Experimental results

- YMnO3 (powder, hexagonal, Curie-Weiss fit above 475 K, crushed single crystals, for Mn): effective paramagnetic moment (measured) 5 μB
- ZrZn2 (Fd-3m, C15, for Zr): effective paramagnetic moment (measured) 1.9 μB
- Lu0.976Ho0.024Ni2B2C (Curie-Weiss fit above 250 K, for Ho, along c): effective paramagnetic moment (measured) 11 μB
- Dy (hcp, for Dy): effective paramagnetic moment (measured) 11 μB
- LiFePO4 (powder, olivine, Curie-Weiss fit above Néel temperature, optimized pure sample, for Fe): effective paramagnetic moment (measured) 5 μB
- Sm2S3 (γ, for Sm): effective paramagnetic moment (measured) 2 μB
- NiF2(H2O)4 (for Ni, 77 to 293 K): effective paramagnetic moment (measured) 3.3 μB
- TbCo2Si2 (for Tb): effective paramagnetic moment (measured) 10 μB
- Gd2(SO4)3(H2O)8 (from room-temperature susceptibility, Curie law without Weiss constant, for Gd, 298 K): effective paramagnetic moment (measured) 8.2 μB
- CeOsSi3 (BaNiSn3 type, for Ce): effective paramagnetic moment (measured) 1 μB
- YbNi3Al9 (R32, ErNi3Al9 type, Curie-Weiss fit above 80 K, for Yb, along c): effective paramagnetic moment (measured) 4.7 μB
- GdAg (Pm-3m, CsCl type, for Gd): effective paramagnetic moment (measured) 8.2 μB
- Fe2GeO4 (for Fe): effective paramagnetic moment (measured) 5.4 μB
- Ce (β, fit above 80 K, for Ce): effective paramagnetic moment (measured) 2.5 μB
- MnSeO4(HgO)2 (powder, for Mn, 83 K): effective paramagnetic moment (measured) 5 μB
- SmBa2Cu3O7 (orthorhombic 1-2-3, for Sm): effective paramagnetic moment (measured) 0.7 μB